Laboratory data

composition & method & unit cell \\
\hline
ZrB2 (P6/mmm, AlB2 type) & experiment & a = 3.17 Å, c = 3.53 Å \\
CoGe (Ni3Sn4 type) & experiment & a = 11.64 Å, b = 3.8 Å, c = 4.94 Å \\
BaTbO3 (Pm-3m, cubic) & experiment & a = 4.3 Å \\
Sr2VO4 (I4/mmm, powder, K2NiF4 type, 200 K) & experiment & a = 3.83 Å, c = 12.59 Å \\
Fe8O8(OH)6SO4 (schwertmannite) & experiment & a = 10.66 Å, c = 6.04 Å \\
BaBi2Nb2O9 & experiment & a = 5.53 Å, c = 25.55 Å \\
SrTaO2N (I4/mcm, powder, tetragonal perovskite) & experiment & a = 5.7 Å \\
Pb32As40S92 (marumoite, orthorhombic) & experiment & a = 115.75 Å, b = 7.9 Å, c = 8.37 Å \\
Co (hexagonal) & experiment & a = 2.51 Å, c = 4.09 Å \\
Tl0.22Co4Sb12 (Im-3, skutterudite) & experiment & a = 9.06 Å \\
Cr7C3 (hexagonal) & experiment & a = 13.89 Å, c = 4.53 Å \\
KAl3Si3O10(OH)2 (muscovite) & experiment & a = 5.18 Å, b = 8.96 Å, c = 20.15 Å \\